Values from experiment

- MgO (for O): activation energy of diffusion (experimental) 2.4 eV
- NaCl (single-exponential fit, for Cl): activation energy of diffusion (experimental) 2.2 eV
- InSb (for Au): activation energy of diffusion (experimental) 0.32 eV
- Si (low doping concentration, for As): activation energy of diffusion (experimental) 4 eV
- Be (polycrystal, cast Be, for Ni, 1173 to 1473 K): activation energy of diffusion (experimental) 2.5 eV
- InAs (for Cd): activation energy of diffusion (experimental) 1.1 eV
- Si (apparent activation energy, for O): activation energy of diffusion (experimental) 2.4 eV
- Cu (for Cu): activation energy of diffusion (experimental) 2.1 eV
- GaAs (for Ag): activation energy of diffusion (experimental) 2.3 eV
- RbCl (for Kr, 523 to 633 K): activation energy of diffusion (experimental) 2.6 eV
- SiO2 (amorphous, film, implanted source, for As): activation energy of diffusion (experimental) 4.7 eV
- CdS (substitutional, near 400 C, for Cu, 673 K): activation energy of diffusion (experimental) 0.73 eV